Measured properties

When PbO (powder, yellow, 298.15 K) is measured, the standard entropy is 68.701 J/(mol K).